- InP (F-43m, sphalerite): refractive index (experimental) 3
- CaSiO3 (at 589 nm, wollastonite, natural near-ideal sample, least principal value): refractive index (experimental) 1.616
- C (diamond, infrared window context): refractive index (experimental) 2.38
- KAl2(PO4)2OH(H2O)4 (at 589 nm, minyulite, middle principal value): refractive index (experimental) 1.534
- Pb5(PO4)3Cl (at 589 nm, pyromorphite, single listed value): refractive index (experimental) 2.06
- BaHAsO4(H2O) (single value): refractive index (experimental) 1.635
- Se (amorphous, zero-frequency limit, electronic part only, 298 K): refractive index (experimental) 2.5
- Na6(CO3)(SO4)2 (at 589 nm, burkeite, natural mineral, greatest principal value): refractive index (experimental) 1.493
- Y2O3 (film, cubic, Tb or Eu doped, spray-deposited film): refractive index (experimental) 1.81
- NaCaAlSi2O7 (P-421m, at 589 nm, sodium melilite, in the basal plane): refractive index (experimental) 1.58
- Cu3(MoO4)2(OH)2 (at 589 nm, lindgrenite): refractive index (experimental) 2.002
- KNbO3 (at 488 nm, along c): refractive index (experimental) 2.419